Reported measurements

Measurements on NaCl (approximate experimental value, for Cl) yield a vacancy migration energy of 1.1 eV.
Measurements on KBr (cation migration, for K) yield a vacancy migration energy of 0.67 eV.
Measurements on NaCl (Fm-3m, rocksalt, for Na) yield a vacancy migration energy of 0.75 eV.
By experiment, one obtains for NaCl (free cation vacancy, for Na) a vacancy migration energy of 0.71 eV.